Experimental results

In the laboratory, Sm0.75Y0.25S (Fm-3m, polycrystal, NaCl type) shows a shear modulus of 48.05 GPa.
In the laboratory, SiO2 (β-SiO2, 873 K) shows a shear modulus of 41.4 GPa.
In the laboratory, MgSiO3 (perovskite, 298 K) shows a shear modulus of 177 GPa.
According to lab measurements, Ni3Al (isotropic average from single-crystal elastic moduli) has a shear modulus of 73 GPa.
According to lab measurements, SiC (typical value) has a shear modulus of 190 GPa.
According to lab measurements, V (isotropic aggregate, 293 K) has a shear modulus of 46.9 GPa.
According to lab measurements, SiO2 (amorphous, quartz fiber, approximate value) has a shear modulus of 28 GPa.
According to lab measurements, Si (773 K) has a shear modulus of 64.3 GPa.
According to lab measurements, Mg1.7Fe0.22SiH0.16O4 (Fd-3m, hydrous ringwoodite, aggregate average from single-crystal stiffnesses, 298 K) has a shear modulus of 103.2 GPa.
According to lab measurements, BaSO4 (barite, isotropic average, 298 K) has a shear modulus of 22.8 GPa.
In the laboratory, Cu (Fm-3m, fcc, annealed) shows a shear modulus of 46.4 GPa.
In the laboratory, Li (Im-3m, bcc) shows a shear modulus of 4.23 GPa.
According to lab measurements, Mg (P63/mmc, hcp, torsion modulus, along c) has a shear modulus of 16.67 GPa.
According to lab measurements, Al (torsion modulus, rod axis along given direction, along [100]) has a shear modulus of 28.44 GPa.
According to lab measurements, NbO2 (tetragonal, Hill average from single-crystal constants, 296 K) has a shear modulus of 97.19 GPa.
According to lab measurements, CaMg(CO3)2 (R-3, dolomite) has a shear modulus of 49.7 GPa.
According to lab measurements, Fe2SiO4 (Pnma, olivine, 300 K) has a shear modulus of 51 GPa.
According to lab measurements, BaB2O4 (β) has a shear modulus of 11 GPa.
In the laboratory, Cd (P63/mmc, hcp) shows a shear modulus of 24.8 GPa.
In the laboratory, KI shows a shear modulus of 5.5 GPa.
According to lab measurements, BaF2 (fluorite) has a shear modulus of 25.1 GPa.
According to lab measurements, Al2O3 (ceramic, 99.9% alumina, ivory grade) has a shear modulus of 159 GPa.
In the laboratory, Pd shows a shear modulus of 51.1 GPa.
In the laboratory, Si (derived from measured stiffness coefficients, along [111]) shows a shear modulus of 57.5 GPa.